{"formula": "Co0.75Se (γ, 873 K result recalculated to 298 K with estimated heat capacity, 298 K)", "source": "measured", "formation enthalpy [kJ/mol]": -71.4}
{"formula": "NaHSeO4 (298 K)", "source": "measured", "formation enthalpy [kJ/mol]": -821.4}
{"formula": "Cu2O (298 K)", "source": "measured", "formation enthalpy [kJ/mol]": -170.29}
{"formula": "Hg2Br2 (298 K)", "source": "measured", "formation enthalpy [kJ/mol]": -204.2}
{"formula": "Fe4N (298 K)", "source": "measured", "formation enthalpy [kJ/mol]": -10.868}
{"formula": "B4C (298 K)", "source": "measured", "formation enthalpy [kJ/mol]": -71.13}
{"formula": "VF4", "source": "measured", "formation enthalpy [kJ/mol]": -1403}
{"formula": "Ag3TlS2 (298 K)", "source": "measured", "formation enthalpy [kJ/mol]": -118}
{"formula": "CrN (rock-salt, 298 K)", "source": "measured", "formation enthalpy [kJ/mol]": -123}
{"formula": "BaMoO4 (tetragonal)", "source": "measured", "formation enthalpy [kJ/mol]": -1538}
{"formula": "BeCl2 (298 K)", "source": "measured", "formation enthalpy [kJ/mol]": -511.7}
{"formula": "NaH2PO4 (298 K)", "source": "measured", "formation enthalpy [kJ/mol]": -1536.8}
{"formula": "CaAl2SiO6 (C2/c, Ca-Tschermak clinopyroxene, 298 K)", "source": "measured", "formation enthalpy [kJ/mol]": -3280.2}
{"formula": "BaN2", "source": "measured", "formation enthalpy [kJ/mol]": -172}
{"formula": "SnO2 (298 K)", "source": "measured", "formation enthalpy [kJ/mol]": -579.5}
{"formula": "CaTiSiO5 (sphene, 298 K)", "source": "measured", "formation enthalpy [kJ/mol]": -2598.7}
{"formula": "Nb2C (298 K)", "source": "measured", "formation enthalpy [kJ/mol]": -190}
{"formula": "SrS (cubic)", "source": "measured", "formation enthalpy [kJ/mol]": -453}
{"formula": "MgSO4 (298 K)", "source": "measured", "formation enthalpy [kJ/mol]": -1278}
{"formula": "CoCl2 (hexagonal, 298 K)", "source": "measured", "formation enthalpy [kJ/mol]": -312.5}
{"formula": "Na3PO4(H2O)12 (298 K)", "source": "measured", "formation enthalpy [kJ/mol]": -5477}
{"formula": "Pr(HSeO3)3 (powder, 298 K)", "source": "measured", "formation enthalpy [kJ/mol]": -2212.5}
{"formula": "BrO2 (solid, 298 K)", "source": "measured", "formation enthalpy [kJ/mol]": 49}
{"formula": "XeF2 (tetragonal)", "source": "measured", "formation enthalpy [kJ/mol]": -176}